Mn (P4332, A13) by measurement -> unit cell a = 6.302 Å
VC0.87 (Fm-3m, fcc (B1), carbon-rich phase limit) by measurement -> unit cell a = 4.165 Å
SnTe (Fm-3m, rock salt) by measurement -> unit cell a = 6.3 Å
IrSb3 (Im-3, skutterudite) by measurement -> unit cell a = 9.251 Å
NH4Al3(SO4)2(OH)6 (R-3m, ammonioalunite) by measurement -> unit cell a = 7.013 Å, c = 17.855 Å
YbFeCoO4 (R-3m, (1,1)-type) by measurement -> unit cell a = 3.435 Å
Ni2P (P-62m, Fe2P type, annealed at 850 C, multiphase sample) by measurement -> unit cell c = 3.39 Å
W2FeB2 (orthorhombic) by measurement -> unit cell a = 7.124 Å, b = 4.61 Å, c = 3.148 Å
Cu2(UO2)2(V2O8)(OH)2(H2O)6 (sengierite) by measurement -> unit cell a = 10.599 Å, b = 8.093 Å, c = 10.085 Å
Y2O3 (Ia-3, film, cubic, phase in plasma-sprayed ZrO2-Y2O3 coating) by measurement -> unit cell a = 10.608 Å
Al0.9887Zn0.0113 (β', fcc) by measurement -> unit cell a = 4.039 Å
Mn (Fm-3m, fcc, high-temperature phase, above 1079 C) by measurement -> unit cell a = 3.86 Å
Mg2TiO4 (Fd-3m, ceramic, cubic spinel, slowly cooled from 1000 C) by measurement -> unit cell a = 8.45 Å
TbNiSn (TiNiSi type) by measurement -> unit cell a = 7.146 Å, b = 4.448 Å, c = 7.661 Å
ZnO (Fm-3m, rocksalt, high-pressure phase) by measurement -> unit cell a = 4.275 Å
(Zn(OH)2)3ZnSO4(H2O)3 (triclinic, I-centred cell, some disorder) by measurement -> unit cell a = 8.367 Å, b = 8.393 Å, c = 18.569 Å
AlAuTi (P63/mmc, InNi2 type, annealed at 500 C, quenched) by measurement -> unit cell a = 4.407 Å, c = 5.829 Å
Na2Ca4Al10Si26O72(H2O)34 (stilbite) by measurement -> unit cell a = 13.63 Å, b = 18.17 Å, c = 11.31 Å
GdB4 (P4/mbm, UB4 type) by measurement -> unit cell a = 7.145 Å, c = 4.05 Å
InOOH by measurement -> unit cell a = 3.27 Å, b = 4.56 Å, c = 5.26 Å
SiO2 (α-tridymite (orthorhombic)) by measurement -> unit cell a = 9.88 Å, b = 17.1 Å, c = 16.3 Å
Tb (orthorhombic, low-temperature form, below 220 K) by measurement -> unit cell a = 3.59 Å, b = 6.26 Å, c = 5.715 Å
ZnMn2O4 (tetragonally distorted spinel) by measurement -> unit cell a = 8.087 Å
ZrSbCo (F-43m, MgAgAs type (half-Heusler)) by measurement -> unit cell a = 6.068 Å